Researchers measured Mg1.8Fe0.2SiO4 (Fd-3m, ringwoodite, hydrous, about 1 wt% H2O, 298 K) and found that its elastic constant C11 is 298 GPa.